Mo2C (α, orthorhombic) by measurement -> unit cell c = 5.206 Å